Measured properties

| formula | refractive index, experimental |
|---|---|
| SnO2 (at photon energy near the band gap, 298 K) | 2.33 |
| K2SO4 (at 656 nm, middle principal value) | 1.4928 |
| SrTiO3 (at 633 nm, cubic perovskite, 298 K) | 2.38 |
| AgI (at 659 nm, along c) | 2.2 |
| Ca13Si10O28(OH)2F8(H2O)6 (R-3, at 589 nm, zeophyllite, along c) | 1.56 |
| MgO (periclase, visible light) | 1.74 |
| Na2SO4 (at 589 nm, orthorhombic, least principal value) | 1.4669 |
| TiO2 (film, at 640 nm, 280 nm thick, substrate at 250 C) | 2.45 |